Reported measurements

Researchers measured SiC and found that its Poisson's ratio is 0.19.